- BaMn0.31Zn0.69Fe6O11 (R-3m, Y-type hexagonal ferrite): Curie temperature (experimental) 143 °C
- Mn0.1Mg0.9Fe2O4 (Fd-3m, spinel): Curie temperature (experimental) 290 °C